The band gap is 2.3 eV for La2Se3, 2.1 eV for As2Se3, 2.55 eV for Ga4SnSe7 and 1.8 eV for K2Ag2SnSe4.